Some typical values of the band-gap energy are 6.2 eV for potassium iodide and 0 eV for Mo₆I₂S₆.